## Ti (P63/mmc, α (cph), along a, 298 to 498 K)
Measured results
linear thermal expansion coefficient: 11 10⁻⁶/K

## La(PO3)3 (amorphous, glass, below glass transition, heated at 5 K/min)
Measured results
linear thermal expansion coefficient: 7.8 10⁻⁶/K

## Zr (commercial purity, typical value)
Measured results
linear thermal expansion coefficient: 5.22 10⁻⁶/K

## Fe (bcc, 273 to 573 K)
Measured results
linear thermal expansion coefficient: 12.6 10⁻⁶/K

## Sr0.75Y0.25Co0.5Mn0.5O3 (oxygen content 3-delta, 873 to 1073 K)
Measured results
linear thermal expansion coefficient: 19.6 10⁻⁶/K

## V2AsC (along a)
Measured results
linear thermal expansion coefficient: 7.2 10⁻⁶/K

## Al (273 to 873 K)
Measured results
linear thermal expansion coefficient: 29 10⁻⁶/K

## CdS (P63mc, wurtzite, in the basal plane, 300 K)
Measured results
linear thermal expansion coefficient: 4.7 10⁻⁶/K